Experimental results

Researchers measured H2O (ice, 273 K) and found that its thermal conductivity is 2.1 W/(m K).
When Ti (973 K) is measured, the thermal conductivity is 20 W/(m K).
When Sm2Zr2O7 (Fd-3m, ceramic, pyrochlore, 973 K) is measured, the thermal conductivity is 1.5 W/(m K).
When C (graphite, pyrolytic, along c, 1500 K) is measured, the thermal conductivity is 1.1 W/(m K).
When KI (273 K) is measured, the thermal conductivity is 3.1 W/(m K).
Researchers measured Cu (polycrystal, computed from measured diffusivity, 373 K) and found that its thermal conductivity is 389 W/(m K).
When Au (291 K) is measured, the thermal conductivity is 290 W/(m K).
Researchers measured Bi2Te3 (R-3m, tetradymite type, 298 K) and found that its thermal conductivity is 1.9 W/(m K).
When Al2SiO5 (kyanite, along c, 311 K) is measured, the thermal conductivity is 17 W/(m K).
Researchers measured As (smoothed by polynomial fit in temperature, 298 K) and found that its thermal conductivity is 51 W/(m K).
When TaN is measured, the thermal conductivity is 5.5 W/(m K).
Researchers measured Be (293 K) and found that its thermal conductivity is 210 W/(m K).